Laboratory data

K (heat of sublimation at 298 K, 298 K) | experimental | cohesive energy 0.93 eV per atom
K (0 K) | experimental | cohesive energy 0.94 eV per atom
MnCl2 | experimental | cohesive energy 3.5 eV per atom
Ru (hexagonal) | experimental | cohesive energy 6.74 eV per atom
KF | experimental | cohesive energy 3.77 eV per atom
C | experimental | cohesive energy 7.4 eV per atom
B (sublimation energy) | experimental | cohesive energy 6.03 eV per atom
CuGaSe2 (heat of atomization) | experimental | cohesive energy 3.456 eV per atom
As2Te3 | experimental | cohesive energy 2.64 eV per atom
Rb (sublimation energy) | experimental | cohesive energy 0.87 eV per atom
PdS | experimental | cohesive energy 3.8 eV per atom
As2O5 (0 K) | experimental | cohesive energy 4.0329 eV per atom